Laboratory data

[lab-measured] Al2O3 (ceramic, cutting tool material): Poisson's ratio = 0.24
[lab-measured] SiO2 (amorphous, glass): Poisson's ratio = 0.17
[lab-measured] Yb (α): Poisson's ratio = 0.207
[lab-measured] Al2O3 (ceramic, 99.9% Al2O3, density 3.92 g/cm3): Poisson's ratio = 0.22